In the laboratory, WC (hexagonal, load 0.2 kgf) shows a Vickers hardness of 2080 kgf/mm².

According to lab measurements, Cr3C2 (film, HV0.01, mean value, tool coating) has a Vickers hardness of 2200 kgf/mm².

In the laboratory, CaF2 (Fm-3m, fluorite, approximate, rounded value) shows a Vickers hardness of 200 kgf/mm².

In the laboratory, Si3N4 (ceramic, hot-pressed cutting-tool ceramic) shows a Vickers hardness of 1450 kgf/mm².

In the laboratory, PbS (Fm-3m, galena, 100 g load, polished with diamond on lead lap) shows a Vickers hardness of 72 kgf/mm².

According to lab measurements, Al2SiO4F2 (topaz, 50 g load) has a Vickers hardness of 1648 kgf/mm².

In the laboratory, Fe2O3 (hematite, 100 g load) shows a Vickers hardness of 1038 kgf/mm².

In the laboratory, SiC (grinding-wheel abrasive) shows a Vickers hardness of 2600 kgf/mm².

In the laboratory, Cu2FeSnS4 (stannite, natural mineral, mean of reported values) shows a Vickers hardness of 216 kgf/mm².

In the laboratory, Pt0.9665In0.0335 (polycrystal, solution treated and water quenched) shows a Vickers hardness of 118 kgf/mm².

According to lab measurements, Nd has a Vickers hardness of 35 kgf/mm².

In the laboratory, SiC (ceramic, representative value for bearing-grade ceramic) shows a Vickers hardness of 2800 kgf/mm².

According to lab measurements, Ta0.99W0.01 (polycrystal, HV1, strip annealed 1150 °C 35 min) has a Vickers hardness of 89 kgf/mm².

According to lab measurements, WSi2 (tetragonal) has a Vickers hardness of 1074 kgf/mm².

In the laboratory, Ta5Si3 (microhardness) shows a Vickers hardness of 1350 kgf/mm².

In the laboratory, KBr (literature value) shows a Vickers hardness of 7.2 kgf/mm².